Experimental results

Experiment gives AlB12 (incongruent) a melting point of 2070 °C.
Experiments find that Gd has a melting point of 1314 °C.